{"formula": "SrBiO3 (monoclinic)", "source": "experimental", "unit cell": "a = 5.95 Å, b = 6.09 Å, c = 8.48 Å"}
{"formula": "CrCl2 (distorted TiO2 (rutile) type, 298 K)", "source": "experimental", "unit cell": "a = 6.64 Å, b = 5.98 Å, c = 3.48 Å"}
{"formula": "Cs(MoO)2(PO4)(P2O7)", "source": "experimental", "unit cell": "a = 6.34 Å, b = 9.68 Å, c = 10.04 Å"}
{"formula": "PbTaS2 (hexagonal)", "source": "experimental", "unit cell": "a = 3.32 Å"}
{"formula": "SmS2 (cubic)", "source": "experimental", "unit cell": "a = 7.9 Å"}
{"formula": "Fe3B (tetragonal)", "source": "experimental", "unit cell": "a = 8.63 Å"}
{"formula": "Mg1.8Fe0.2SiO4 (olivine)", "source": "experimental", "unit cell": "a = 4.76 Å, b = 10.22 Å, c = 5.99 Å"}
{"formula": "NdIr1.4Sn4.6 (cubic, approximate composition)", "source": "experimental", "unit cell": "a = 9.69 Å"}
{"formula": "TmMn2 (P63/mmc, powder, MgZn2 type)", "source": "experimental", "unit cell": "a = 5.24 Å, c = 8.56 Å"}
{"formula": "Pb6(TeO3)5(SO3S) (hexagonal)", "source": "experimental", "unit cell": "c = 11.67 Å"}
{"formula": "K2SO4 (P63/mmc, α, 1073 K)", "source": "experimental", "unit cell": "a = 5.95 Å, c = 8.38 Å"}
{"formula": "Er6CoSi2S14 (hexagonal structure)", "source": "experimental", "unit cell": "a = 9.71 Å, c = 5.66 Å"}
{"formula": "Hg(NH2)Cl", "source": "experimental", "unit cell": "a = 5.16 Å, b = 6.72 Å, c = 4.35 Å"}
{"formula": "FeBr2 (R-3m, CdCl2 type, 723 K)", "source": "experimental", "unit cell": "a = 3.85 Å, c = 19 Å"}
{"formula": "Ho9.33(SiO4)6O2 (P63/m, powder, apatite)", "source": "experimental", "unit cell": "a = 9.35 Å, c = 6.74 Å"}
{"formula": "Ca3Co3.79In0.21O9 (ceramic, misfit-layered, b1 of two misfit sublattices, nominal composition)", "source": "experimental", "unit cell": "b = 4.55 Å"}
{"formula": "N2 (β)", "source": "experimental", "unit cell": "a = 4.05 Å"}
{"formula": "IrMo3 (P42/mnm, D8b)", "source": "experimental", "unit cell": "a = 9.63 Å, c = 4.96 Å"}
{"formula": "PbZn2(AsO4)2(H2O)2 (helmutwinklerite, triclinic, supercell)", "source": "experimental", "unit cell": "a = 22.4 Å, b = 22.44 Å, c = 7.62 Å"}
{"formula": "MoC0.54 (α, orthorhombic)", "source": "experimental", "unit cell": "a = 4.74 Å, b = 6.02 Å, c = 5.22 Å"}
{"formula": "LiF", "source": "experimental", "unit cell": "a = 4.02 Å"}
{"formula": "Ta4Ni2O (Fd-3m, eta (filled Ti2Ni type))", "source": "experimental", "unit cell": "a = 11.57 Å"}
{"formula": "LiCoO2 (powder)", "source": "experimental", "unit cell": "a = 2.82 Å, c = 14.06 Å"}
{"formula": "MgFe0.1Al1.9O4 (Fd-3m, spinel)", "source": "experimental", "unit cell": "a = 8.09 Å"}
{"formula": "Sn0.95Mn0.05O2 (P42/mnm, film, rutile, sol-gel film on FTO glass, annealed at 500 C)", "source": "experimental", "unit cell": "a = 4.76 Å"}
{"formula": "NaCl (powder, face-centered cubic)", "source": "experimental", "unit cell": "a = 5.64 Å"}
{"formula": "FeS (F-43m, cubic, sphalerite type, slightly Fe-rich, Fe1.03-1.10S)", "source": "experimental", "unit cell": "a = 5.42 Å"}
{"formula": "CoI2 (P-3m1, CdI2 type)", "source": "experimental", "unit cell": "a = 3.97 Å"}
{"formula": "La1.87Sr0.13CuO4 (oxygen-deficient, delta unspecified; nearly tetragonal untwinned sample)", "source": "experimental", "unit cell": "a = 5.36 Å, b = 5.36 Å, c = 13.23 Å"}
{"formula": "Ta2O5 (β, orthorhombic)", "source": "experimental", "unit cell": "c = 3.89 Å"}
{"formula": "Ar (Fm-3m, α, fcc, solid below -189.35 C)", "source": "experimental", "unit cell": "a = 5.32 Å"}
{"formula": "Te (P3121, γSe type, hP3)", "source": "experimental", "unit cell": "a = 4.44 Å, c = 5.92 Å"}